Measured properties

composition & method & formation enthalpy [kJ/mol] \\
\hline
H2MoO4(H2O) (yellow form, 298.15 K) & experiment & -1360 \\